Q: What bond length has been measured for Pb(PO3)2 (polymetaphosphate, mean over all PO4 tetrahedra, for P-O)?
A: 1.52 Å.

Q: What bond length has been measured for K2PtCl4 (P4/mmm, for K-Cl)?
A: 3.28 Å.

Q: What bond length has been measured for PuGe2 (I41/amd, ThSi2 type, for Ge-Ge)?
A: 2.36 Å.

Q: What bond length has been measured for NaVO2 (long V-V distance, orbitally ordered phase, for V-V)?
A: 3.015 Å.

Task: give the experimental result for PbGd3Nb6Cl15O6 (shortest Gd-Cl, for Gd-Cl).
Answer: bond length 2.721 Å

Task: give the experimental result for FeS (P-62c, troilite, shortest Fe-Fe distance, within triangular groups normal to c, for Fe-Fe).
Answer: bond length 2.92 Å

Q: What bond length has been measured for MgCO3 (R-3c, magnesite, for Mg-O)?
A: 2.097 Å.

Q: What bond length has been measured for Ca (Fm-3m, α, fcc, for Ca-Ca, 298 K)?
A: 3.938 Å.